Experimental results

Ni0.95Mn0.05 (in 20 kOe field, for Mn, 298 K) was studied experimentally, and its ordered moment equals 2.63 μB.
As measured, Er0.11Ho0.89Rh4B4 (z-component, average per rare-earth atom, for Er,Ho) is found to have an ordered moment of 7.8 μB.
As measured, Mn2Sb (P4/nmm, Cu2Sb (C38) type, B site, extrapolated to 0 K, for Mn, 0 K) is found to have an ordered moment of 3.87 μB.
NiMn (tetragonal, for Mn) was studied experimentally, and its ordered moment equals 4 μB.
UNiGa (ZrNiAl type, ground state, for U, along c) was studied experimentally, and its ordered moment equals 1.4 μB.
CrSb (for Cr, 298 K) was studied experimentally, and its ordered moment equals 2.7 μB.
As measured, MnAl2O4 (spinel, tetrahedral site, inversion 0.042, not corrected for inversion, for Mn, 4.2 K) is found to have an ordered moment of 3.58 μB.
DyFe3(BO3)4 (P3121, powder, for Fe, 3 K) was studied experimentally, and its ordered moment equals 4.5 μB.
MnNi3 (ordered alloy, average Mn moment, for Mn) was studied experimentally, and its ordered moment equals 3.18 μB.
URu2Si2 (CeCu2Si2 type, for U) was studied experimentally, and its ordered moment equals 0.03 μB.
NpFe2 (for Np) was studied experimentally, and its ordered moment equals 1.09 μB.
HoMn2 (P63/mmc, C14, for Ho, 4 K) was studied experimentally, and its ordered moment equals 9.4 μB.
FeRh (Pm-3m, CsCl type, antiferromagnetic phase, for Fe) was studied experimentally, and its ordered moment equals 3.2 μB.
As measured, UAs (Fm-3m, rock-salt, for U) is found to have an ordered moment of 1.93 μB.
La2CuO4 (orthorhombic, maximum among annealed crystals, for Cu) was studied experimentally, and its ordered moment equals 0.6 μB.
As measured, Ho (c-axis component, cone helical phase, for Ho, along c) is found to have an ordered moment of 1.7 μB.
Fe3Pt (ordered fcc, for Pt) was studied experimentally, and its ordered moment equals 0.5 μB.
As measured, NpAl2 (Fd-3m, MgCu2 type, for Np) is found to have an ordered moment of 1.6 μB.
As measured, GdCo12B6 (for Gd, 4 K) is found to have an ordered moment of 6.9 μB.
As measured, PrBa2Cu2NbO8 (powder, for Cu) is found to have an ordered moment of 0.5 μB.
Sr2IrO4 (K2NiF4 type, component along b only, canted antiferromagnet, for Ir, along b) was studied experimentally, and its ordered moment equals 0.049 μB.
As measured, UIn3 (approximate value, for U, 4.2 K) is found to have an ordered moment of 1 μB.
NiS1.5Se0.5 (pyrite, approximate site-averaged M1 ordered moment, low temperature, for Ni) was studied experimentally, and its ordered moment equals 0.6 μB.
As measured, Fe4N (face-centre site next to N, approximate, for Fe) is found to have an ordered moment of 2 μB.